Values from experiment

Q: What Young's modulus has been measured for Si3N4 (amorphous, film, layer in SiO2/Si3N4/SiO2 trilayer, annealed at 900 C in O2, 298 K)?
A: 251.15 GPa.